Measurements on Mg2SiO4 (forsterite, displacement along [0-11], along [011]) yield a transverse speed of sound of 4.7 km/s.
By experiment, one obtains for SiO2 (quartz, 298 K) a transverse speed of sound of 4.1 km/s.
Measurements on Na0.5K0.5NbO3 (poled, 90° cut) yield a transverse speed of sound of 3.1 km/s.
Measurements on MgO yield a transverse speed of sound of 6 km/s.
By experiment, one obtains for CsCl (polarised along [1-10], along [110], 293 K) a transverse speed of sound of 1.9 km/s.